Experimental results

compound & method & linear thermal expansion coefficient [10⁻⁶/K] \\
\hline
KMg3(Si3Al)O10F2 (fluor-phlogopite, mean below 400 °C, along c) & experiment & 17.3 \\
Si3N4 (ceramic, HIP-sintered with Al2O3 and Y2O3 additives) & experiment & 3.1 \\
Co3Si (793 to 1243 K) & experiment & 16.6 \\
ZrB2 (ceramic, mean up to the given temperature) & experiment & 7 \\
Pt0.798Ir0.202 (273 to 373 K) & experiment & 8.3 \\
NaBr (Fm-3m, NaCl structure, 300 K) & experiment & 44.8 \\
Cu (oxygen-free copper) & experiment & 16.6 \\
Ba0.5Sr0.5Co0.8Fe0.2O3 (perovskite, 323 to 1273 K) & experiment & 20 \\
Mg2Si2O6 (orthoenstatite, mean from room temperature, along c) & experiment & 15.9 \\
SiC (α, 523 to 2773 K) & experiment & 5.94 \\
Sr3B2SiO8 (powder, along b, 298 K) & experiment & 23.5 \\
Ta2O5 (α) & experiment & 2 \\
Al2O3 (oxide scale, literature value used for cooling from 1100 C) & experiment & 8.5 \\
Si3N4 (ceramic, hot-pressed, 298 to 1273 K) & experiment & 2.6 \\
U (α, along c, 273 to 935 K) & experiment & 31.3 \\
LaCoO3 (in air, oxygen-deficient (O3-delta), 1073 to 1273 K) & experiment & 21.9 \\